Measured properties

Researchers measured ZnTe and found that its optical gap is 2.39 eV.
Researchers measured TiO2 (I41/amd, film, anatase, polycrystalline film, indirect allowed Tauc plot, ellipsometry) and found that its optical gap is 3.39 eV.
When Ge2Sb2Te5 (film, fcc, indirect, absorption edge extrapolation) is measured, the optical gap is 0.5 eV.
When ZnO (film, direct allowed, RF sputtered, lowest value of the annealing series, Tauc plot) is measured, the optical gap is 3.12 eV.
Researchers measured WSe2 (film, indirect, electrodeposited polycrystalline film, optical absorption) and found that its optical gap is 1.0 eV.
Researchers measured Ga2O3 (ε (κ), direct) and found that its optical gap is 4.9 eV.
When Lu2O3 (approximate, optical) is measured, the optical gap is 5.5 eV.
Researchers measured Si0.4Ge0.6 (amorphous, film, hydrogenated (about 10 at.% H), E04 gap (absorption 10^4 cm-1), photothermal deflection spectroscopy) and found that its optical gap is 1.53 eV.
Researchers measured CdS (film, cubic, E0 edge transition, epitaxial layer, electrolyte electroreflectance) and found that its optical gap is 2.42 eV.
When As2S3 (amorphous, liquid quenched, 300 K) is measured, the optical gap is 2.32 eV.
When WO3 (film, Tauc plot) is measured, the optical gap is 2.63 eV.
Researchers measured Sn3O4 (powder, nanosheet powder, 27 nm crystallites, diffuse reflectance spectroscopy) and found that its optical gap is 2.94 eV.